TaS2 (P-3m1, powder, 1T, 298 K) | measured | unit cell a = 3.36 Å, c = 5.9 Å